composition & method & electron mass [m_e] \\
\hline
CuInSe2 (I-42d, chalcopyrite, 4 K) & experiment & 0.08 \\